Experimental results

- Mg0.84Fe0.16SiO3 (orthorhombic (bronzite)): elastic constant C22 (measured) 165 GPa
- Mg2SiO4 (forsterite, 700 K): elastic constant C22 (measured) 188 GPa
- Fe2SiO4 (fayalite, 300 K): elastic constant C22 (measured) 171 GPa
- FeSiO3 (ferrosilite (orthorhombic pyroxene), 298 K): elastic constant C22 (measured) 136 GPa
- Ga (α-Ga): elastic constant C22 (measured) 90 GPa
- Al2BeO4 (chrysoberyl, 298 K): elastic constant C22 (measured) 439 GPa
- Mg1.84Fe0.16SiO4 (olivine, 298 K): elastic constant C22 (measured) 198 GPa
- Fe2SiO4 (300 K): elastic constant C22 (measured) 174 GPa
- Na2SO4 (orthorhombic): elastic constant C22 (measured) 105 GPa
- RbTiOPO4 (orthorhombic): elastic constant C22 (measured) 142 GPa